Values from experiment

Experiments find that Hf (hcp, 298 K) has a unit cell of a = 3.2 Å, c = 5.08 Å.
Experiments find that CaMg(CO3)2 (R-3, dolomite, natural crystal, Mg site 1% Ca) has a unit cell of a = 4.81 Å, c = 16 Å.
Experiment gives GaPO4 (orthorhombic (pseudotetragonal), metastable modification) a unit cell of b = 6.95 Å.
Experiments find that Mn2GeS4 (orthorhombic) has a unit cell of c = 6.03 Å.